Experimental results

[measured] W (desorption activation energy, for Ba): heat of adsorption = 3.8 eV
[measured] W (low coverage, for Ba): heat of adsorption = 3.8 eV
[measured] W ((111) face, single adatom binding energy, derived from desorption field relative to W adatom, for Ta): heat of adsorption = 7 eV
[measured] Re ((0001) face, approximate binding energy per S adatom, for S): heat of adsorption = 4.5 eV
[measured] Pd (for CO): heat of adsorption = 1.2 eV
[measured] Ni ((110) face, binding energy relative to free O atom, for O): heat of adsorption = 5 eV
[measured] W (for C2H4): heat of adsorption = 4.4 eV
[measured] Pd (film, hydrogen in argon, from coverage at Pd-SiO2 interface, for H2, 443 to 513 K): heat of adsorption = 1.2 eV
[measured] NaCl ((100) face, single adatoms, from island nucleation experiments, for Au): heat of adsorption = 0.49 eV